Si3N4 (ceramic, hot isostatically pressed) | lab-measured | Vickers hardness 1500 kgf/mm²
CoCrFeNiAl (polycrystal, made by selective laser melting, microhardness) | lab-measured | Vickers hardness 632.8 kgf/mm²
Mo (polycrystal, sintered, 99.5% purity, 30 kg load) | lab-measured | Vickers hardness 150 kgf/mm²
SiO2 ((1010) face, 10 um diagonal, polished face) | lab-measured | Vickers hardness 1300 kgf/mm²
Sn (film, electrodeposited, 5 g load) | lab-measured | Vickers hardness 12 kgf/mm²
Er (P63/mmc, hcp, 298 K) | lab-measured | Vickers hardness 42 kgf/mm²
TiB2 (film, 8 micron coating electrodeposited from fused salt) | lab-measured | Vickers hardness 4060 kgf/mm²
Rh0.805Pd0.195 (HV 5) | lab-measured | Vickers hardness 178 kgf/mm²
Pb (polycrystal, annealed) | lab-measured | Vickers hardness 5 kgf/mm²
WMoTaTi (polycrystal, bcc, selective laser melted, 95.4% dense) | lab-measured | Vickers hardness 617.2 kgf/mm²
TiB2 (50 g load) | lab-measured | Vickers hardness 3400 kgf/mm²
Mg0.9898Zn0.0102 (polycrystal, approximate, cast and solution heat treated, before deformation, 298 K) | lab-measured | Vickers hardness 40 kgf/mm²
Ag (polycrystal, annealed) | lab-measured | Vickers hardness 30 kgf/mm²
CoCrFeNiAl2.3Cu0.7Si0.1B0.15 (film, bcc, laser-clad coating, 0.5 kgf load, equiaxed grains) | lab-measured | Vickers hardness 694 kgf/mm²
FeZn7 (δ1, HV0.05, compact δ1 layer in hot-dip galvanized coating) | lab-measured | Vickers hardness 355 kgf/mm²
Fe2O3 (hematite, microcrystalline) | lab-measured | Vickers hardness 755 kgf/mm²
B4C (microhardness) | lab-measured | Vickers hardness 3700 kgf/mm²
Be (hcp, 293 K) | lab-measured | Vickers hardness 109 kgf/mm²
FeS2 (pyrite, 100 g load, mean value, natural mineral) | lab-measured | Vickers hardness 1165 kgf/mm²
CoCrFeMnNi (polycrystal, mechanically alloyed, spark plasma sintered at 850 C) | lab-measured | Vickers hardness 254.9 kgf/mm²
Zn (polycrystal, commercial purity) | lab-measured | Vickers hardness 35 kgf/mm²
KCl (Fm-3m, NaCl-type) | lab-measured | Vickers hardness 10.6 kgf/mm²
Mo0.25V0.25Ti1.5Zr0.5Nb0.75 | lab-measured | Vickers hardness 354.8 kgf/mm²
Ti0.710V0.171Al0.119 (β, quenched from beta field, composition converted from nominal wt%) | lab-measured | Vickers hardness 255 kgf/mm²
PdBi (sobolevskite, 50 g load) | lab-measured | Vickers hardness 236 kgf/mm²
MnO2 (pyrolusite, natural mineral, average parallel to fibers) | lab-measured | Vickers hardness 252 kgf/mm²
Rh (soft condition) | lab-measured | Vickers hardness 130 kgf/mm²
AlN (hexagonal) | lab-measured | Vickers hardness 1225 kgf/mm²
MgO (approximate value, 298 K) | lab-measured | Vickers hardness 700 kgf/mm²
Sn | lab-measured | Vickers hardness 15 kgf/mm²
Ti0.889Fe0.042Al0.069 (β, quenched from beta field, composition converted from nominal wt%) | lab-measured | Vickers hardness 355 kgf/mm²
ZrC (HV 0.05 microhardness) | lab-measured | Vickers hardness 2700 kgf/mm²